Laboratory data

Q: What spontaneous polarisation has been measured for TbMn2O5 (approximate, low temperature, zero magnetic field, along b)?
A: 0.04 μC/cm².